Experimental results

| compound | magnetic order, measured |
|---|---|
| GdH2 | antiferromagnetic |